## SiO2 (amorphous, type 1 silica, for Na, 523 to 843 K)
Measured results
activation energy of diffusion: 25.8 kcal/mol

## Pb0.95Tl0.05 (for Tl, 480 to 598 K)
Measured results
activation energy of diffusion: 23.89 kcal/mol

## KAl2(AlSi3O10)(OH)2 (muscovite, radiogenic argon release, for Ar)
Measured results
activation energy of diffusion: 85 kcal/mol

## Mo (polycrystal, for P, 2273 to 2473 K)
Measured results
activation energy of diffusion: 80.5 kcal/mol